[measured] Na2B4O7 (at 589 nm, least principal value): refractive index = 1.515
[measured] CsBr (at 25800 nm, 300 K): refractive index = 1.6258
[measured] ZnO (film, at 632.8 nm, sputtered on oxidized Si, laser annealed): refractive index = 1.98
[measured] TiO2 (P42/mnm, rutile, visible light, approximate average value): refractive index = 2.7
[measured] Al2(SO4)3(H2O)12 (at 589 nm, greatest principal value): refractive index = 1.496
[measured] Ru (at 590 nm, along c): refractive index = 3.69
[measured] KGd(WO4)2 (C2/c, at 1067 nm, monoclinic, middle principal value): refractive index = 1.986
[measured] CaB2O2(OH)4 (C2/c, at 589 nm, vimsite, greatest principal value): refractive index = 1.614
[measured] SiO2 (at 589 nm, cristobalite, average over directions): refractive index = 1.49
[measured] Ta2O5 (amorphous, film, 35 nm thermally grown film on Si): refractive index = 2.1
[measured] SnO2 (at 589 nm, cassiterite, least principal value): refractive index = 2.002
[measured] Ce (at 590 nm): refractive index = 1.91
[measured] Al6Si2O13 (mullite, average): refractive index = 1.64
[measured] CoCO3 (at 589 nm, spherocobaltite, in the basal plane): refractive index = 1.855
[measured] HIO3 (at 350 nm, α, middle principal value, 293 K): refractive index = 2.1265
[measured] NaCl (at 20000 nm, halite): refractive index = 1.37